{"formula": "NaAlSiO4 (at 589 nm, biaxial form, middle principal value)", "source": "measured", "refractive index": 1.514}